Measured properties

Al2SiO5 (Pnnm, andalusite, 300 K) by measurement -> heat capacity 29.363 cal/(mol K)
Na2O by measurement -> heat capacity 17.44 cal/(mol K)